Values from experiment

## C (Fd-3m, diamond, square of optical refractive index)
Lab-measured results
electronic permittivity: 5.66

## GaAs (F-43m, zincblende, 300 K)
Lab-measured results
electronic permittivity: 10.86